According to lab measurements, Sn0.99886Bi0.00114 (polycrystal, 290 K) has a resistivity of 11.51 μΩ cm.
According to lab measurements, TaB2 (probably sintered sample, 298 K) has a resistivity of 32.5 μΩ cm.
In the laboratory, Cu0.030Au0.970 (alloy, composition converted from wt%, 400 K) shows a resistivity of 4.45 μΩ cm.
In the laboratory, ScB2 (approximate, read from a figure, 1073 K) shows a resistivity of 140 μΩ cm.
According to lab measurements, MoSi2 (film, co-sputtered alloy, sintered at 1000 C) has a resistivity of 100 μΩ cm.
According to lab measurements, Al (wire, 293 K) has a resistivity of 2.83 μΩ cm.
According to lab measurements, Cu0.9892Ni0.0108 (350 K) has a resistivity of 3.27 μΩ cm.
In the laboratory, MoSi2 (film, approximate; cosputtered alloy, sintered at 1000 C) shows a resistivity of 100 μΩ cm.
In the laboratory, In (electrical conductivity, 298 K) shows a resistivity of 9.01 μΩ cm.
In the laboratory, MoSi2 (film, approximate, cosputtered, sintered at 1000 C) shows a resistivity of 100 μΩ cm.
In the laboratory, LaB6 (ceramic, sintered, 293 K) shows a resistivity of 15 μΩ cm.
According to lab measurements, TaB2 has a resistivity of 14 μΩ cm.